Experimental results

Al (conductivity, commercial purity, 298 K) by measurement -> resistivity 2.9 μΩ cm
W (1273 K) by measurement -> resistivity 34 μΩ cm
Au0.829Pd0.171 (90 wt% Au, 400 K) by measurement -> resistivity 8.9 μΩ cm
Bi (printed as conductivity, 423 K) by measurement -> resistivity 192 μΩ cm
Ta (1273 K) by measurement -> resistivity 54 μΩ cm
Ag (electrical conductivity, 293 K) by measurement -> resistivity 1.6 μΩ cm
Ca (conductivity, high purity, approximate, 300 K) by measurement -> resistivity 3.2 μΩ cm
NiTi (nitinol shape memory wire, 55% Ni 45% Ti) by measurement -> resistivity 76 μΩ cm
Ta (Im-3m, bcc, limit for highest purity, annealed, 273 K) by measurement -> resistivity 12 μΩ cm
Ir (293 K) by measurement -> resistivity 5.1 μΩ cm
Fe by measurement -> resistivity 9.7 μΩ cm
SrRuO3 (film, approximate, films on SrTiO3 and (100) LaAlO3 single crystals) by measurement -> resistivity 400 μΩ cm
Al (293 K) by measurement -> resistivity 3 μΩ cm
Pt0.9Ir0.1 (273.2 K) by measurement -> resistivity 25 μΩ cm
Cd (573 K) by measurement -> resistivity 18 μΩ cm
Au (fcc, 273 K) by measurement -> resistivity 2 μΩ cm
Cu0.708Zn0.292 (soft (annealed), 273 K) by measurement -> resistivity 7 μΩ cm
Ir (373 K) by measurement -> resistivity 6.8 μΩ cm
Gd by measurement -> resistivity 140 μΩ cm
Be (total resistivity, 99.9+% pure, in the basal plane, 1200 K) by measurement -> resistivity 32 μΩ cm
Pt0.552Rh0.448 (thermocouple alloy, 30 wt% Rh) by measurement -> resistivity 21 μΩ cm
Ir (fcc, 293 K) by measurement -> resistivity 5.1 μΩ cm
Fe0.512Ni0.488 (273 K) by measurement -> resistivity 28 μΩ cm
Mo (Im-3m, bcc, 300 K) by measurement -> resistivity 5.5 μΩ cm
Fe by measurement -> resistivity 9.7 μΩ cm
Ni0.49Fe0.51 (50 wt% Ni, Deltamax) by measurement -> resistivity 40 μΩ cm
ReO3 (100 K) by measurement -> resistivity 0.6 μΩ cm
Ir (electrical conductivity) by measurement -> resistivity 5.3 μΩ cm
Cu0.897Mn0.103 (293 K) by measurement -> resistivity 33 μΩ cm
NbSi2 (hexagonal) by measurement -> resistivity 50 μΩ cm
Ho (polycrystal, 78.2 K) by measurement -> resistivity 34 μΩ cm
Er (residual resistivity subtracted, 295 K) by measurement -> resistivity 81 μΩ cm